Laboratory data

[measured] Mn0.2Zn0.8Fe2O4 (B site, fitted pattern 2, in 50 kOe applied field, for Fe, 4.2 K): hyperfine field = 490 kOe
[measured] Fe (particles electrochemically reduced on carbon electrode, in 4 M KOH, for Fe): hyperfine field = 330 kOe
[measured] CdCr2Se4 (Fd-3m, polycrystal, spinel, isotropic part, for Se, 4.2 K): hyperfine field = 98 kOe
[measured] PuP (effective field from NMR, for P): hyperfine field = 51 kOe
[measured] La0.6Sr0.4FeO3 (R-3c, rhombohedral, Fe5+ sextet, O2-quenched, for Fe, 130 K): hyperfine field = 260 kOe
[measured] Fe2O3 (powder, hematite, supertransferred field at dilute Sn-119 impurity (from Sb-119) on bulk Fe site, for Sn, 298 K): hyperfine field = 122 kOe
[measured] Rh2MnPb (Fm-3m, L2_1 Heusler, 111Cd probe at Pb site, 2 at% Pb replaced by In, for Cd, 293 K): hyperfine field = 53 kOe
[measured] K3Fe(CN)6 (paramagnet, hyperfine tensor x component, extrapolated to magnetic saturation, for Fe, along x): hyperfine field = 196 kOe